Values from experiment

[experimental] Ca5Ge3 (I4/mcm, Cr5B3 type): unit cell = a = 7.74 Å, c = 14.66 Å
[experimental] PuSe (Fm-3m, NaCl type): unit cell = a = 5.77 Å
[experimental] MnS (P63mc, γ, B4): unit cell = a = 3.99 Å, c = 6.47 Å
[experimental] SrBiO3 (monoclinic): unit cell = a = 5.948 Å, b = 6.095 Å, c = 8.485 Å
[experimental] CdSe (F-43m, sphalerite): unit cell = a = 6.084 Å
[experimental] MnSO4 (powder, α): unit cell = b = 8.042 Å
[experimental] CeB4 (tetragonal): unit cell = a = 7.202 Å, c = 4.093 Å
[experimental] Ca2NaZrSi2O8F (hjortdahlite, triclinic): unit cell = a = 10.91 Å, b = 10.29 Å, c = 7.32 Å
[experimental] AuTbCu4 (F-43m, AuBe5 type): unit cell = a = 7.175 Å
[experimental] LaSbTe3 (R-3m, Bi2Te2S type): unit cell = c = 29.42 Å
[experimental] PuF6: unit cell = a = 9.889 Å, b = 8.962 Å, c = 5.204 Å
[experimental] ZrMoFe (P63/mmc, polycrystal, C14 Laves): unit cell = c = 8.44 Å
[experimental] Mo6SrS8 (powder, triclinic low-temperature form, triclinic cell, angles 89.246, 89.304, 88.169 deg, 20 K): unit cell = a = 6.481 Å, b = 6.572 Å, c = 6.611 Å
[experimental] PbBi2Te4 (trigonal): unit cell = c = 41.677 Å
[experimental] Cs0.57Rb0.43NiF3 (R-3m, 9L perovskite, BaRuO3 type): unit cell = a = 6.04 Å, c = 22.14 Å
[experimental] ZnTe (zincblende, 298 K): unit cell = a = 6.101 Å
[experimental] BaMn2FeO(Si2O7)(OH) (orthoericssonite): unit cell = a = 20.23 Å, b = 6.979 Å, c = 5.392 Å
[experimental] Co(OH)1.5Br0.5 (II): unit cell = a = 5.79 Å, b = 6.43 Å, c = 5.9 Å
[experimental] Fe2Ce2S5 (orthorhombic): unit cell = a = 3.952 Å, b = 16.33 Å, c = 11.26 Å
[experimental] Sr8Ga13.82Si32.18 (Pm-3n, powder, type I clathrate, 298 K): unit cell = a = 10.455 Å
[experimental] H4SiMo12O40(H2O)14 (triclinic): unit cell = a = 20.25 Å, b = 19.29 Å, c = 22.54 Å
[experimental] CsGeCl3 (perovskite type): unit cell = a = 5.47 Å
[experimental] AlP (zincblende): unit cell = a = 5.451 Å
[experimental] Rb2KC60 (fcc, sample No. 2 of two with same nominal composition): unit cell = a = 14.364 Å